formula & method & elastic constant C33 [GPa] \\
\hline
Mg0.8Fe0.2SiO3 (orthorhombic pyroxene, 298 K) & experiment & 215.7 \\
Sn (white, 300 K) & experiment & 88.4 \\
SiO2 (β-quartz, 850 K) & experiment & 110 \\
LiNbO3 (trigonal, constant electric field) & experiment & 245 \\
Hf (hexagonal, 298 K) & experiment & 196.9 \\
Hf (73 K) & experiment & 203.5 \\
Mg1.854Fe0.144SiO4 (olivine) & experiment & 235.1 \\
BaSO4 (barite) & experiment & 103.8 \\
La3Ga5SiO14 (langasite) & experiment & 245 \\
Cd (hexagonal, 300 K) & experiment & 50.85 \\
CdS (hexagonal) & experiment & 93.6 \\
KC24 (stage 2, 298 K) & experiment & 37.5 \\
Bi2Sr2CaCu2O8 (error above 10%, 298 K) & experiment & 75.8 \\
Re (hexagonal, 298 K) & experiment & 682.7 \\
Al0.85Sc0.15N (film, c-axis textured film) & experiment & 270 \\
CdS (hexagonal, adiabatic, 300 K) & experiment & 93.97 \\
Si3N4 (P63/m, β, pressureless sintered polycrystal, single-crystal constants derived from X-ray elastic constants via Kröner model) & experiment & 503 \\
Al2O3 (R-3c, corundum, 298 K) & experiment & 490.2 \\
LiNbO3 (R3c, congruent composition) & experiment & 241.3 \\
U (alpha, 293 K) & experiment & 267.63 \\
Mg (hexagonal, 293 K) & experiment & 61.7 \\
ZrSiO4 (I41/amd, zircon, set iii of three) & experiment & 490 \\
NiSO4(H2O)6 (tetragonal, 298 K) & experiment & 29.31 \\
NbO2 (low-temperature phase (distorted rutile), low temperature) & experiment & 388 \\
Mg (hexagonal, 298 K) & experiment & 61.55 \\
Ni2SiO4 (olivine, 298 K) & experiment & 253 \\
Te (trigonal) & experiment & 70 \\
LiNbO3 (trigonal 3m, 298 K) & experiment & 242 \\
Ag2Al (P63/mmc, hcp, adiabatic, 298 K) & experiment & 168.5 \\
Sb (R-3m, α-As type) & experiment & 44.9 \\
K0.8Na0.2NbO3 (constant field, [001]c-poled multidomain crystal, effective 4mm symmetry, 298 K) & experiment & 146 \\
C (graphite (hexagonal)) & experiment & 36.5 \\